Reported measurements

- NdBa2Cu3O6.35 (approximate): Néel temperature (experimental) 230 K
- CaMn2O4 (Pbcm, marokite): Néel temperature (experimental) 220 K
- Er2PtSi3 (polycrystal, orthorhombic Ba2LiSi3 type, re-entrant spin freezing at 2.4 K): Néel temperature (experimental) 5.4 K
- Cr0.9955V0.0045: Néel temperature (experimental) 268 K
- CsMnCl3(H2O)2 (Pcca): Néel temperature (experimental) 4.9 K
- YBa2Cu2.64Fe0.36O6.5 (powder): Néel temperature (experimental) 430 K
- FeF2 (P42/mnm, rutile): Néel temperature (experimental) 79 K
- Yb2O2S (approximate): Néel temperature (experimental) 3 K
- Nd0.9Eu0.1CrO3 (Pnma, polycrystal, orthorhombic perovskite, Cr sublattice ordering): Néel temperature (experimental) 224 K
- Fe2O3 (ζ, approximate): Néel temperature (experimental) 69 K
- CoCl2(H2O)6 (monoclinic): Néel temperature (experimental) 2.3 K
- Cr0.97Rh0.03: Néel temperature (experimental) 560 K
- Sm (α, hexagonal sites): Néel temperature (experimental) 106 K
- HoCoSn (Pnma, TiNiSi type): Néel temperature (experimental) 7.8 K
- Gd6Br7C2 (upper of two magnetic transitions): Néel temperature (experimental) 30 K
- Nd0.5Sr0.5MnO3 (perovskite, coincides with charge/orbital ordering; ferromagnetic above): Néel temperature (experimental) 160 K
- ErP: Néel temperature (experimental) 4 K
- Ho2O2S: Néel temperature (experimental) 2.5 K
- FeCl2 (rhombohedral, approximate): Néel temperature (experimental) 24 K
- Cu2.85Zn0.15Mo2O9 (5.0% Zn substitution, at 0.1 T along a): Néel temperature (experimental) 4.2 K
- Fe2(PO4)O (Pnma, α): Néel temperature (experimental) 218 K
- TbMnO3 (onset of incommensurate spin density wave order): Néel temperature (experimental) 41 K
- PbCuSO4(OH)2 (approximate; helical order): Néel temperature (experimental) 2.8 K
- GdAlO3: Néel temperature (experimental) 4 K